Experimental results

By experiment, one obtains for CrB (orthorhombic) a unit cell of a = 2.97 Å, b = 7.86 Å, c = 2.92 Å.
By experiment, one obtains for VN0.50 a unit cell of a = 2.839 Å, c = 4.56 Å.
By experiment, one obtains for CsAg5Te3 (P42/mnm) a unit cell of a = 14.67 Å, c = 4.6 Å.
Measurements on GdMnO3 (orthorhombic) yield a unit cell of b = 5.853 Å.
By experiment, one obtains for Ba2Fe2F8 a unit cell of a = 4.234 Å, b = 14.856 Å, c = 5.837 Å.
Measurements on MnCr2O4 (Fd-3m, spinel) yield a unit cell of a = 8.49 Å.
Measurements on H2O (P63/mmc, ice Ih, 220 K) yield a unit cell of a = 4.512 Å, c = 7.345 Å.
By experiment, one obtains for RbVF4 a unit cell of a = 7.71 Å, b = 7.682 Å, c = 12.638 Å.